Measured properties

| composition | Seebeck coefficient [μV/K], measured |
|---|---|
| Tb (older Pb reference scale, 300 K) | -0.9 |
| CrB | -4.7 |
| Sb2Te3 (film, 2.8e+19 carriers per cm³, p-type, in film plane, mixed (00l) + (1011) orientation, 298 K) | 125 |
| Au (older Pb reference scale, 1200 K) | 3.86 |
| GeTe (9e+20 carriers per cm³, p-type, solid at the melting point, typical carrier density) | 130 |
| Ce5Si3 | -1.7 |
| Bi2Te3 (polycrystal, p-type, Sn-doped, 3-6e19 holes per cm3, approximate, 298 K) | 220 |
| Ba (100 K) | -4 |
| VC0.90 (cubic) | -0.5 |
| Ba8Ga16Si30 (4.6e+20 carriers per cm³, clathrate, 300 K) | -47 |
| Ni0.76Al0.24 (Pm-3m, L1_2, smoothed values, 800 K) | -0.4 |
| TaS2 (P-3m1, 1e+22 carriers per cm³, 1T, n-type, along a) | -9.5 |
| ZnO (film, 1e+18 carriers per cm³, n-type, Al-doped, c-axis oriented on Al2O3, deposited at 600 C, 300 K) | -92 |
| FeSi2 (α) | 2.1 |
| Au (approximate value, near room temperature) | 2 |
| Au (high purity, residual Fe removed by oxidizing anneal, approximate, 3 K) | 0.005 |
| HfN | -2.9 |
| C (graphite, 300 K) | -3.5 |
| Cu (absolute thermopower, smoothed reference values, 873 K) | 4.93 |
| Cu | 2 |
| W2C | -8.17 |
| Np (300 K) | -3.1 |
| Ni (99.98% pure, 373 K) | -23.4 |